Experiment gives Gd (4d5/2, for Gd) a core-level binding energy of 142 eV.
Experiment gives LaB6 ((001) face, 4d5/2, relative to Fermi level, for La) a core-level binding energy of 104 eV.
Experiments find that Al ((111) face, 2p3/2, metal, for Al) has a core-level binding energy of 72.5 eV.
Experiment gives Bi (4d3/2, for Bi) a core-level binding energy of 464.2 eV.
Experiments find that SrMn0.98Fe0.02O3 (powder, hexagonal perovskite, O 1s, lattice oxygen component, for O) has a core-level binding energy of 528.9 eV.
Experiments find that H8ThMo12O42 (4f7/2, C 1s = 285 eV reference, hydration state undefined in vacuum, for Th) has a core-level binding energy of 335.7 eV.
Experiments find that GeO2 (film, Ge 2p3/2, thin surface oxide on Ge, for Ge) has a core-level binding energy of 1221 eV.
Experiment gives Mn3N2 (I4/mmm, polycrystal, N 1s, first of two fitted components, for N) a core-level binding energy of 397.18 eV.
Experiments find that Si3N4 (amorphous, film, Si 2p, nitrogen-implanted Si after anneal, N/Si about 1.26, for Si) has a core-level binding energy of 101.7 eV.
Experiments find that BaSO4 (4d3/2, for Ba) has a core-level binding energy of 93 eV.
Experiments find that NiBr2 (Ni 2p3/2, literature value shifted by -0.5 eV to align C 1s reference, for Ni) has a core-level binding energy of 853.8 eV.
Experiments find that AlN (film, 1s, for N) has a core-level binding energy of 396.6 eV.